Reported measurements

K2Co(SO4)2(H2O)6 (at 656 nm, monoclinic, least principal value) by measurement -> refractive index 1.4784
KClO4 (at 486 nm, orthorhombic, greatest principal value) by measurement -> refractive index 1.4812
K8CaSi10O25 (at 589 nm, along c) by measurement -> refractive index 1.537
MoS2 (monolayer, at 450 nm) by measurement -> refractive index 6.5
Al (at 600 nm, 298 K) by measurement -> refractive index 1.1414
Fe2(SO4)3(H2O)7 (at 589 nm, kornelite, artificial crystals, greatest principal value) by measurement -> refractive index 1.64
CaFeSi2O6 (at 589 nm, hedenbergite, middle principal value) by measurement -> refractive index 1.74
Ag2S2O6(H2O)2 (at 486 nm, orthorhombic, least principal value) by measurement -> refractive index 1.6404
KH2PO4 (at 633 nm, approximate) by measurement -> refractive index 1.5
LiF (film, coating material) by measurement -> refractive index 1.36
ZnS (ceramic, at 10000 nm, hot pressed) by measurement -> refractive index 2.1986
CaF2 (Fm-3m, at 2058 nm, fluorite) by measurement -> refractive index 1.4236
BaNa2Al4Si4O16 (at 589 nm, banalsite, natural mineral, near-ideal composition, greatest principal value) by measurement -> refractive index 1.5775
Na2Si2O5 (at 589 nm, α, high-temperature orthorhombic, greatest principal value) by measurement -> refractive index 1.518
NaBr(H2O)2 (at 589 nm, middle principal value) by measurement -> refractive index 1.5192
CaSO4(H2O)2 (at 589 nm, middle principal value, 298 K) by measurement -> refractive index 1.523